Experimental results

- Sm2(SO4)3(H2O)8 (at 589 nm, least principal value): refractive index (experimental) 1.5427
- SiO (film, visible): refractive index (experimental) 2
- Bi2VO5.5 (film, at 532 nm): refractive index (experimental) 2.4
- ZrO2 (film, at 550 nm, evaporated film, mean of prebaked and postbaked, not fully dense): refractive index (experimental) 2.037
- NaH2AsO4(H2O) (at 535 nm, orthorhombic, least principal value): refractive index (experimental) 1.5418
- MgTiO3 (R-3, at 589 nm, geikielite, in the basal plane): refractive index (experimental) 2.31
- KBr (at 1500 nm, 293 K): refractive index (experimental) 1.5399
- CaSnOSiO4 (at 589 nm, middle principal value): refractive index (experimental) 1.784
- CsI (Pm-3m, at 656 nm, β, CsCl type): refractive index (experimental) 1.7784
- K2Zn(SO4)2(H2O)6 (at 656 nm, middle principal value): refractive index (experimental) 1.4811
- Ba0.25Sr0.75Nb2O6 (at 633 nm, tetragonal, along c): refractive index (experimental) 2.299
- CaSO4(H2O)2 (at 589 nm, monoclinic, greatest principal value, 298 K): refractive index (experimental) 1.5304
- Cs2(UO2)2(SO4)3 (at 589 nm, least principal value): refractive index (experimental) 1.615
- Ca2Mg5Si8O22(OH)2 (C2/m, at 589 nm, tremolite, middle principal value): refractive index (experimental) 1.613
- CePO4 (P21/c, at 589 nm, monazite, least principal value): refractive index (experimental) 1.796
- NaCa3(UO2)(CO3)3(SO4)F(H2O)10 (at 589 nm, schroeckingerite, least principal value): refractive index (experimental) 1.49
- CH (amorphous, film, diamondlike carbon, a-C:H, H/C 1.0, dual ion beam CH4): refractive index (experimental) 2.46
- K2H(IO3)2Cl (at 1060 nm, along a, 298 K): refractive index (experimental) 1.67
- CaAl2Si4O12(H2O)3.5 (at 589 nm, leonhardite, partially dehydrated natural laumontite, greatest principal value): refractive index (experimental) 1.518
- PbO (red tetragonal, in the basal plane): refractive index (experimental) 2.64
- CaCO3 (Pnma, at 589 nm, aragonite, E parallel to b axis, greatest principal value): refractive index (experimental) 1.686
- SiC (at 691 nm, cubic, high purity, defect free, 300 K): refractive index (experimental) 2.6264
- Ta2O5 (film, ultra-thin film): refractive index (experimental) 2.15
- AlF3 (at 500 nm): refractive index (experimental) 1.35
- ZnPu(NO3)6(H2O)8 (at 589 nm, middle principal value): refractive index (experimental) 1.568
- Zn2(AsO4)OH (at 589 nm, adamite, natural, rose, Mapimi, may contain Co, least principal value): refractive index (experimental) 1.71
- Na2HPO4(H2O)7 (at 589 nm, greatest principal value, 298 K): refractive index (experimental) 1.4526
- Hg2ClO (C2/c, at 671 nm, terlinguaite, least principal value): refractive index (experimental) 2.35
- Hg4OCl2 (at 589 nm, eglestonite): refractive index (experimental) 2.49
- Y2O3 (at 4000 nm): refractive index (experimental) 1.86
- Y2O3 (body-centred cubic): refractive index (experimental) 1.92
- Fe (at 1000 nm): refractive index (experimental) 3.2